According to lab measurements, Kr (solid, high-temperature harmonic value, from entropy corrected to fixed volume, calorimetric) has a Debye temperature of 67 K. In the laboratory, K (low-temperature limit, approximate) shows a Debye temperature of 91 K.